Reported measurements

| formula | monoclinic angle β [°], lab-measured |
|---|---|
| MnWO4 (huebnerite) | 91 |
| Pd4.8P (powder) | 95.64 |